Reported measurements

## Cr2O3 (initial heat, low coverage, for D2, 90 K)
Experimental results
heat of adsorption: 5.4 kcal/mol

## Ag ((110) face, bond energy relative to gaseous O atom, for O)
Experimental results
heat of adsorption: 77.5 kcal/mol

## Fe (catalyst, initial differential heat, for NH3, 273 to 293 K)
Experimental results
heat of adsorption: 16 kcal/mol

## W (powder, initial heat, metal powder, for N2)
Experimental results
heat of adsorption: 75 kcal/mol

## Cu (catalyst, differential heat constant with coverage, for H2, 273 to 293 K)
Experimental results
heat of adsorption: 10 kcal/mol

## Rh (film, chemisorption, low coverage, for C2H4, 298 K)
Experimental results
heat of adsorption: 50 kcal/mol

## Mo (metal-atom bond strength, relative to free gas atom, for N)
Experimental results
heat of adsorption: 155 kcal/mol

## Rb0.63Na0.29(AlO2)(SiO2)1.31 (zeolite X, zero coverage, evacuated at 400 C, partly decationized, for C2H6)
Experimental results
heat of adsorption: 6.6 kcal/mol